Experimental results

According to lab measurements, (NH4)2Mn2(SO4)3 (P213, langbeinite type, 298 K) has a density of 2.723 g/cm³. According to lab measurements, Cs3EuI5 (hexagonal) has a density of 4.55 g/cm³.